Measured properties

NaHg2 (P6/mmm, C32) was studied experimentally, and its unit cell equals a = 5.029 Å, c = 3.23 Å. As measured, Nb3Br8 (α) is found to have a unit cell of c = 12.93 Å. Os2Si3 (orthorhombic Ru2Ge3 type) was studied experimentally, and its unit cell equals a = 11.158 Å. As measured, NiP (NiP type, annealed at 900 C, multiphase sample) is found to have a unit cell of a = 6.051 Å, b = 4.884 Å, c = 6.892 Å. GeSe (GeSe type, 298 K) was studied experimentally, and its unit cell equals a = 4.38 Å, b = 3.82 Å, c = 10.79 Å. As measured, Li3.45Si0.45P0.55S4 (P42/nmc, powder, LGPS-type, 298 K) is found to have a unit cell of a = 8.67 Å, c = 12.536 Å. As measured, Mn5(SiO4)2(OH)2 (ribbeite) is found to have a unit cell of a = 4.8 Å, b = 10.73 Å, c = 15.67 Å. MnAlGe (P4/nmm, tetragonal) was studied experimentally, and its unit cell equals a = 3.91 Å, c = 5.943 Å.